Values from experiment

| composition | static permittivity, experimental |
|---|---|
| S (molecular S8 solid) | 4.1 |
| BaTiO3 (tetragonal, along c, 298 K) | 168 |
| Al2O3 (ruby, Cr-doped (ruby), at 10 kHz, along c, 293 K) | 11.28 |
| Ca0.66La0.34Ti0.66Ga0.34O3 (ceramic, at microwave frequency) | 47.5 |
| Ba0.9Bi0.1Mg0.067Nb0.033Ti0.9O3 (ceramic) | 1509 |
| K0.47Na0.53NbO3 ([001]C-poled, clamped (constant strain), along c) | 211.4 |
| GdScO3 (film, epitaxial film on SrRuO3/SrTiO3(100), 10 kHz to 1 MHz, along [110]) | 20 |
| AsI3 (at 375 MHz, 291 K) | 5.38 |
| (Mg0.95Zn0.05)2TiO4 (ceramic, at microwave frequency) | 15.48 |
| K0.5Na0.5NbO3 (ceramic, hot pressed) | 490 |
| La0.42Ca0.58(Ca0.05Mg0.16Ti0.79)O3 (ceramic, at 5.3 GHz) | 38 |
| LiNbO3 (film, <0001> textured polycrystalline film, 0.60 um, sputtered in Ar+O2, along c, 293 K) | 29 |
| Al2O3 (film, anodic oxide film) | 6 |
| KH2PO4 (tetragonal (-42m), along c) | 21 |
| Ba3MgTa2O9 (ceramic, at microwave frequencies, sintered 1640 C 20 h) | 24 |
| MgMoO4 (ceramic, microwave frequency) | 7.07 |
| (Mg0.95Co0.05)2TiO4 (Fd-3m, ceramic, spinel, microwave frequency) | 15.7 |
| SiO2 (amorphous, film, electron-beam-assisted CVD, 350 °C substrate) | 3.61 |
| Si3N4 (at 1 MHz, 298 K) | 6 |
| Bi2WO6 (eps11, mono-domain, X axis = b, along b, 298 K) | 100 |
| CaCO3 (calcite, static (infinite wavelength), in the basal plane) | 8.78 |
| I2 (granular) | 4 |
| Ca0.2Li0.4Nd0.4TiO3 (ceramic, at microwave frequency) | 110 |
| ThO2 (Fm-3m, fluorite, 298 K) | 17.16 |
| As2Se3 (along c) | 12.4 |
| BaTiO3 (clamped, 250 MHz, in the basal plane, 298 K) | 2300 |
| GaAs (recommended value, DC to 1e11 Hz, 300 K) | 12.85 |
| MgF2 (P42/mnm, rutile, in the basal plane) | 5.5 |
| Al2O3 (ceramic, at 1 GHz, density 3.675 g/cm3, not fully dense, 773 K) | 9.7 |
| Ca3NbGa3Si2O14 (P321, langasite type, along a, 298 K) | 17.5 |
| SiC (ceramic, at about 2.8 GHz, lossy sample (imaginary part 0.77), 298 K) | 11.31 |
| AgNb0.75Ta0.25O3 (ceramic, at 1.89 GHz) | 487 |